According to lab measurements, Na2SO4 (at 589 nm, least principal value) has a refractive index of 1.5.

In the laboratory, TiO2 (Pbca, at 589 nm, brookite, least principal value, 573 K) shows a refractive index of 2.6.

In the laboratory, CdTe (F-43m, at 600 nm, zinc blende, 300 K) shows a refractive index of 2.9.

In the laboratory, CaO (extrapolated to infinite wavelength) shows a refractive index of 1.8.

According to lab measurements, Cu2Pb5(SO4)3(CO3)(OH)6 (at 589 nm, caledonite, greatest principal value) has a refractive index of 1.9.

In the laboratory, LiCl (at 589.3 nm) shows a refractive index of 1.7.

In the laboratory, Al (at 2000 nm, measured in vacuum) shows a refractive index of 2.3.

In the laboratory, Pb2O(CrO4) (at 589 nm, phoenicochroite, greatest principal value) shows a refractive index of 2.6.

According to lab measurements, Bi12GeO20 (at 633 nm) has a refractive index of 2.6.

According to lab measurements, Fe7Si8O22F2 (at 589 nm, cummingtonite, monoclinic, least principal value) has a refractive index of 1.7.

According to lab measurements, LiB3O5 (middle principal value) has a refractive index of 1.6.

According to lab measurements, KAlSi2O6 (at 589 nm, leucite, least principal value) has a refractive index of 1.5.

According to lab measurements, CaF2 has a refractive index of 1.4.

According to lab measurements, NH4IO3 (III, orthorhombic, along a, 298 K) has a refractive index of 1.8.

According to lab measurements, Mg3Pr2(NO3)12(H2O)24 (at 589 nm, least principal value) has a refractive index of 1.5.

In the laboratory, KAl11O17 (at 589 nm, beta alumina, in the basal plane) shows a refractive index of 1.7.

In the laboratory, KMgCl(SO4)(H2O)3 (C2/m, at 589 nm, kainite, least principal value) shows a refractive index of 1.5.

According to lab measurements, SnO2 (P42/mnm, at 589 nm, cassiterite, least principal value) has a refractive index of 2.

In the laboratory, Cd3As2 (film, at 14500 nm, approximate, crystalline film, degenerate n-type) shows a refractive index of 6.

In the laboratory, Zn2SiO4 (at 589 nm, γ, greatest principal value) shows a refractive index of 1.7.

In the laboratory, CaTe(CO3)O2 (at 589 nm, mroseite, middle principal value) shows a refractive index of 1.9.

According to lab measurements, LiNbO3 (wavelength not stated; Li/Nb = 0.95, in the basal plane) has a refractive index of 2.3.

In the laboratory, U2Ti4O12(OH)2 (at 589 nm, orthobrannerite, metamict natural mineral, isotropic) shows a refractive index of 2.3.

According to lab measurements, InAs (zero-frequency limit, electronic part only, 298 K) has a refractive index of 3.4.

In the laboratory, ZrSiO4 (I41/amd, at 589 nm, zircon, single value for anisotropic crystal) shows a refractive index of 2.

In the laboratory, NH4H2AsO4 (approximate, visible, in the basal plane) shows a refractive index of 1.6.

According to lab measurements, Ca4MgAl4(PO4)6(OH)4(H2O)12 (C2/c, at 589 nm, montgomeryite, middle principal value) has a refractive index of 1.6.

According to lab measurements, CoSO4(H2O)7 (at 589 nm, bieberite, least principal value) has a refractive index of 1.5.

According to lab measurements, Al2O3 (R-3c, α (corundum), lightly Ti-doped (Ti:sapphire)) has a refractive index of 1.8.

According to lab measurements, PbMoO4 (at 671 nm, wulfenite, Li line, along c) has a refractive index of 2.3.

According to lab measurements, NaCaBeSi2O6F (at 589 nm, leucophanite, least principal value) has a refractive index of 1.6.

In the laboratory, ZrO2 (P21/c, at 589 nm, baddeleyite, natural mineral) shows a refractive index of 2.2.